Experiments find that VC (Fm-3m, NaCl type) has a Vickers hardness of 2094 kgf/mm².
Experiment gives Al2O3 (corundum) a Vickers hardness of 1800 kgf/mm².
Experiment gives Ti (polycrystal, commercially pure, made by laser powder bed fusion) a Vickers hardness of 261 kgf/mm².
Experiments find that SiC has a Vickers hardness of 2548 kgf/mm².
Experiment gives Ag (fcc, annealed, typical value, 298 K) a Vickers hardness of 27 kgf/mm².
Experiment gives NbN (Fm-3m, rock salt) a Vickers hardness of 1400 kgf/mm².
Experiment gives MoC (microhardness, load-dependent, approximate guide value) a Vickers hardness of 1500 kgf/mm².
Experiment gives Pt (film, electroplated from aqueous DNS bath, annealed at 800 C) a Vickers hardness of 70 kgf/mm².
Experiment gives NH4Al(SO4)2(H2O)12 (mean value) a Vickers hardness of 58 kgf/mm².
Experiments find that Pt (Fm-3m, fcc, as-cast) has a Vickers hardness of 43 kgf/mm².
Experiments find that FeS2 (Pnnm, marcasite, mean of range 824-1288) has a Vickers hardness of 1121 kgf/mm².
Experiments find that WC (hexagonal, 298 K) has a Vickers hardness of 2100 kgf/mm².
Experiments find that CrN (film, sputtered coating on 42CrMo4 steel, HV0.015) has a Vickers hardness of 2130 kgf/mm².
Experiment gives CrN (film, approximate value for hard coatings) a Vickers hardness of 1800 kgf/mm².
Experiments find that Co34Cr28Mo20C18 (amorphous, 298 K) has a Vickers hardness of 1400 kgf/mm².
Experiment gives Pd (99.99% pure, vacuum annealed 3 h at 1300 C, 873 K) a Vickers hardness of 28 kgf/mm².
Experiment gives Pt0.826Rh0.174 (annealed; 10% Rh, taken as weight percent) a Vickers hardness of 75 kgf/mm².
Experiment gives UBe13 (approximate, annealed alloy series) a Vickers hardness of 900 kgf/mm².
Experiment gives Pt0.8716Ga0.1284 (polycrystal, solution treated) a Vickers hardness of 175 kgf/mm².
Experiments find that SiC (ceramic, commercial sintered ceramic) has a Vickers hardness of 2800 kgf/mm².
Experiments find that TaB2 (film, boride layer grown by boriding the metal) has a Vickers hardness of 2500 kgf/mm².
Experiment gives Pt0.9275V0.0725 (polycrystal, solution treated and water quenched) a Vickers hardness of 159 kgf/mm².
Experiment gives Pt0.678Rh0.322 (annealed, composition converted from wt%, 273.15 K) a Vickers hardness of 120 kgf/mm².
Experiments find that Mg (polycrystal, extruded, melt deposited, >99.9% purity, 0.05% porosity) has a Vickers hardness of 43 kgf/mm².
Experiments find that TaC (microhardness, 50 g load) has a Vickers hardness of 1800 kgf/mm².
Experiments find that Al2O3 (ceramic, white cutting-tool ceramic, 1 kg load, 10 s, 873 K) has a Vickers hardness of 1150 kgf/mm².
Experiments find that CuAl (HV10 load) has a Vickers hardness of 900 kgf/mm².
Experiment gives Rh (fcc, annealed) a Vickers hardness of 120 kgf/mm².
Experiments find that Pd (fully annealed, approximate) has a Vickers hardness of 42 kgf/mm².
Experiment gives Co (99.98% Co, zone refined, 873 K) a Vickers hardness of 43 kgf/mm².
Experiments find that Al0.1CoCrFeNi (polycrystal, fcc, hot isostatically pressed and annealed, before high-pressure torsion) has a Vickers hardness of 135 kgf/mm².
Experiments find that Zr3Rh5 (annealed 15 h at 1500 C, slow-cooled) has a Vickers hardness of 870 kgf/mm².